Values from experiment

[measured] ZrSiO4 (I41/amd, zircon, 293 to 1293 K): volume thermal expansion coefficient = 12.3 10⁻⁶/K
[measured] CaCO3 (vaterite, 298 K): volume thermal expansion coefficient = 35.5 10⁻⁶/K
[measured] ZnS (P63mc, wurtzite, 300 K): volume thermal expansion coefficient = 19 10⁻⁶/K
[measured] TiO2 (I41/amd, anatase, natural sample, 298 to 1073 K): volume thermal expansion coefficient = 27.2 10⁻⁶/K
[measured] CO2 (Pa-3, 150 K): volume thermal expansion coefficient = 583 10⁻⁶/K
[measured] Ti2O3 (R-3c, corundum, 296 to 868 K): volume thermal expansion coefficient = 22.4 10⁻⁶/K
[measured] SnI4 (78 to 194 K): volume thermal expansion coefficient = 240 10⁻⁶/K
[measured] CaCO3: volume thermal expansion coefficient = 17 10⁻⁶/K
[measured] Mg2SiO4 (forsterite, 298 K): volume thermal expansion coefficient = 24 10⁻⁶/K
[measured] BeO: volume thermal expansion coefficient = 24 10⁻⁶/K
[measured] LiCl: volume thermal expansion coefficient = 134 10⁻⁶/K
[measured] TiO2 (P42/mnm, rutile, 298 to 1883 K): volume thermal expansion coefficient = 28.9 10⁻⁶/K
[measured] CaO: volume thermal expansion coefficient = 29 10⁻⁶/K
[measured] Zr (Hf content below 0.01%, 873 K): volume thermal expansion coefficient = 28.46 10⁻⁶/K
[measured] SnO2 (P42/mnm, rutile, 843 K): volume thermal expansion coefficient = 18.2 10⁻⁶/K
[measured] U (Cmcm, α, 273 to 935 K): volume thermal expansion coefficient = 58.8 10⁻⁶/K
[measured] Al2O3 (R-3c, corundum, assessed fit to data, 1500 K): volume thermal expansion coefficient = 33.63 10⁻⁶/K
[measured] H2O (P63/mmc, ice Ih, 213.15 K): volume thermal expansion coefficient = 126 10⁻⁶/K
[measured] Ti: volume thermal expansion coefficient = 26 10⁻⁶/K
[measured] CaO (Fm-3m, rock salt, 298 K): volume thermal expansion coefficient = 29.04 10⁻⁶/K
[measured] Mg2SiO4: volume thermal expansion coefficient = 24.7 10⁻⁶/K
[measured] C (graphite, approximate, 298 K): volume thermal expansion coefficient = 25 10⁻⁶/K
[measured] MgSiO3 (perovskite, 298 K): volume thermal expansion coefficient = 18 10⁻⁶/K
[measured] H2O (ice I, bulk measurement, smoothed, 100 K): volume thermal expansion coefficient = 39 10⁻⁶/K